Cd0.9Zn0.1Te has a wider band gap (1.57 eV) than ZnSb (0.56 eV).